As measured, Zn2SiO4 (R-3, willemite) is found to have a melting point of 1498 °C. Pb2Ni3Se2 (incongruent) was studied experimentally, and its melting point equals 700 °C. As measured, LiNO3 (R-3c) is found to have a melting point of 252 °C. Sb2Se3 (orthorhombic) was studied experimentally, and its melting point equals 615 °C. As measured, Ca(BO2)2 (orthorhombic) is found to have a melting point of 1160 °C. Cr2S3 was studied experimentally, and its melting point equals 1350 °C. SrMoO4 was studied experimentally, and its melting point equals 1457 °C. As measured, Be is found to have a melting point of 1285 °C. As measured, TiSi2 (rhombic) is found to have a melting point of 1460 °C. As measured, CaSi2 is found to have a melting point of 990 °C. ZrBr4 (sublimes at 1 atm) was studied experimentally, and its melting point equals 450 °C. Os was studied experimentally, and its melting point equals 3027 °C. TaC was studied experimentally, and its melting point equals 3700 °C. As measured, Yb2O3 (cubic) is found to have a melting point of 2333 °C. W5Si3 (I4/mcm, D8m, W5Si3 type) was studied experimentally, and its melting point equals 2350 °C. MnTiO3 (incongruent) was studied experimentally, and its melting point equals 1360 °C. ZrAl3 (congruent) was studied experimentally, and its melting point equals 1580 °C. Ti5Si3 (hexagonal) was studied experimentally, and its melting point equals 2120 °C. Li2BeF4 was studied experimentally, and its melting point equals 470 °C. As measured, PSBr3 is found to have a melting point of 37 °C. As measured, SnS2 (high berndtite, slightly S-deficient SnS2-x) is found to have a melting point of 867 °C. PbF2 was studied experimentally, and its melting point equals 830 °C. Li3NbO4 was studied experimentally, and its melting point equals 1408 °C. Sb2Te3 (rhombohedral) was studied experimentally, and its melting point equals 618.5 °C. As measured, Fe(NO3)3(H2O)9 is found to have a melting point of 50 °C. As measured, Al (polycrystal, 1145 commercial-purity, annealed) is found to have a melting point of 660 °C. As measured, CaS (cubic) is found to have a melting point of 2525 °C. As measured, BaO is found to have a melting point of 2015 °C. As measured, Be3Al2Si6O18 (beryl (emerald)) is found to have a melting point of 1410 °C. As measured, U3Si2 (P4/mbm, β, D5a) is found to have a melting point of 1666 °C. As measured, XeF2 (solid, triple point) is found to have a melting point of 129.03 °C. As measured, ZrRh is found to have a melting point of 1910 °C.